{"formula": "Li2GeS3 (powder, S 2p3/2, bridging sulfur, for S)", "source": "experimental", "core-level binding energy [eV]": 161.7}
{"formula": "Se (3p3/2, for Se)", "source": "experimental", "core-level binding energy [eV]": 160.7}
{"formula": "TaS2 (1T, 4f7/2, for Ta)", "source": "experimental", "core-level binding energy [eV]": 24.2}
{"formula": "YBa2Cu3O6.95 (orthorhombic, 5s, relative to Fermi level, for Ba)", "source": "experimental", "core-level binding energy [eV]": 28.8}
{"formula": "K (2s, for K)", "source": "experimental", "core-level binding energy [eV]": 379}
{"formula": "Sn (3d, for Sn)", "source": "experimental", "core-level binding energy [eV]": 484.6}
{"formula": "FeOOH (Fe 2p3/2, for Fe)", "source": "experimental", "core-level binding energy [eV]": 711.5}
{"formula": "Si (2p, free Si at annealed Ti/Si3N4 interface, for Si)", "source": "experimental", "core-level binding energy [eV]": 99.2}
{"formula": "Na2WO4 (4f7/2, for W)", "source": "experimental", "core-level binding energy [eV]": 36.1}
{"formula": "Zn (3p1/2, for Zn)", "source": "experimental", "core-level binding energy [eV]": 91.4}
{"formula": "CdI2 (Cd 4d, ionization energy corrected for charging, for Cd)", "source": "experimental", "core-level binding energy [eV]": 17.3}
{"formula": "AlOOH (boehmite, O 1s, for O)", "source": "experimental", "core-level binding energy [eV]": 531.5}
{"formula": "Ti (2p1/2, for Ti)", "source": "experimental", "core-level binding energy [eV]": 461}
{"formula": "Ni (Ni 2p, lowest fitted peak, electrodeposited metal, for Ni)", "source": "experimental", "core-level binding energy [eV]": 852.9}
{"formula": "Hf0.37Ti0.75O2 (film, 2p3/2, PEALD film with C and Cl residue, for Ti, 298 K)", "source": "experimental", "core-level binding energy [eV]": 458.69}
{"formula": "Na2SO3 (1s, for O)", "source": "experimental", "core-level binding energy [eV]": 531.9}